[measured] Sc0.6Ho0.4B4 (P4/mbm, 298 K): unit cell = a = 7.033 Å, c = 3.97 Å
[measured] Ru2Ge3 (tetragonal): unit cell = a = 5.709 Å
[measured] Bi2Sr2CaCu2O8 (2212 layered perovskite, Sr-rich, about Sr2.2Ca0.8): unit cell = c = 30.9 Å
[measured] Ca10(SiO4)3(SO4)3(OH)2 (hydroxylellestadite, natural sample, minor Cl and F): unit cell = a = 9.491 Å, c = 6.921 Å
[measured] (NO)RuF6 (cubic): unit cell = a = 10.087 Å
[measured] Ca6Si3O11(OH)2 (dellaite, synthetic, triclinic): unit cell = a = 6.815 Å, b = 6.934 Å, c = 12.882 Å
[measured] Ca3Al2(OH)12 (Ia-3d, katoite, synthetic): unit cell = a = 12.57 Å
[measured] GaSe (hexagonal): unit cell = a = 3.755 Å, c = 15.94 Å